Experimental results

NH4H2PO4 (tetragonal, in the basal plane, 298 K) by measurement -> linear thermal expansion coefficient 34 10⁻⁶/K
Nb (Im-3m, bcc, 293 K) by measurement -> linear thermal expansion coefficient 6.9 10⁻⁶/K
SiO2 (amorphous, vitreous silica, 273 to 573 K) by measurement -> linear thermal expansion coefficient 0.55 10⁻⁶/K
Al (293 K) by measurement -> linear thermal expansion coefficient 23.1 10⁻⁶/K
Pd (83 to 273 K) by measurement -> linear thermal expansion coefficient 10.16 10⁻⁶/K
Ta (150 K) by measurement -> linear thermal expansion coefficient 5.51 10⁻⁶/K
Sr0.7La0.2TiO3 (perovskite, approximate mean value) by measurement -> linear thermal expansion coefficient 11.8 10⁻⁶/K
BaSnO3 (mean coefficient, undoped) by measurement -> linear thermal expansion coefficient 9.3 10⁻⁶/K
Si3N4 (ceramic, gas-pressure sintered with sintering aids, 298 to 1273 K) by measurement -> linear thermal expansion coefficient 3.4 10⁻⁶/K
B2O3 (amorphous, glass with 0.01 mol% Na2O, 77 to 298 K) by measurement -> linear thermal expansion coefficient 14 10⁻⁶/K
AlN (ceramic, 98-99.8% purity, 298 to 673 K) by measurement -> linear thermal expansion coefficient 4.4 10⁻⁶/K
Ni0.76Al0.24 (Pm-3m, L1_2, smoothed values, 800 K) by measurement -> linear thermal expansion coefficient 15.4 10⁻⁶/K